Reported measurements

In the laboratory, Al2Si2O5(OH)4 ((001) face, kaolinite, basal face, in dry atmosphere) shows a surface energy of 0.25 J/m². In the laboratory, InAs ((110) face) shows a surface energy of 0.43 J/m².